{"formula": "SiO2 (amorphous, Ilmenau fused quartz, volume diffusion, for Na, 1273 K)", "source": "measured", "diffusion coefficient [cm²/s]": 7.2e-06}